Values from experiment

formula & method & refractive index \\
\hline
KNbO3 (long-wavelength electronic limit n_inf, extrapolated, greatest principal value) & experiment & 2.233 \\
Os (polycrystal, at 443 nm) & experiment & 5.07 \\
AlSb (at the band gap energy) & experiment & 3.5 \\
NaAlSi3O8 (at 589 nm, albite, average over directions) & experiment & 1.529 \\
Hg2Cl2 (at 589 nm, calomel, along c) & experiment & 2.66 \\
(NH4)2PtCl6 (at 589 nm, 298 K) & experiment & 1.8 \\
CaSiO3 (at 589 nm, wollastonite, single value listed) & experiment & 1.63 \\
SiC (single value for birefringent crystal) & experiment & 2.68 \\
Pb5(PO4)3Cl (at 589 nm, pyromorphite, along c) & experiment & 2.0488 \\
Sr0.75Ba0.25Nb2O6 (along c) & experiment & 2.299 \\
BP (F-43m, zincblende, visible range) & experiment & 3.1 \\
Cs2Fe(SO4)2(H2O)6 (at 434 nm, greatest principal value) & experiment & 1.5198 \\
Cr (at 1240 nm) & experiment & 4.47 \\
MgSiO3 (at 589 nm, orthopyroxene (enstatite), least principal value) & experiment & 1.65 \\
K2Ru(NO)Cl5 (least principal value) & experiment & 1.745 \\
PbFe2(AsO4)2(OH)2 (Cccm, at 589 nm, carminite, least principal value) & experiment & 2.05 \\